Task: give the experimental result for Au.
Answer: grain-boundary energy 0.4 J/m²

Q: What grain-boundary energy has been measured for Au (fcc, high-angle grain boundary)?
A: 0.378 J/m².

Q: What grain-boundary energy has been measured for Cu (high-angle simple twist boundary, about 45 deg, approximate, 1338 K)?
A: 0.5 J/m².

Task: give the experimental result for Ag (coherent twin boundary).
Answer: grain-boundary energy 0.008 J/m²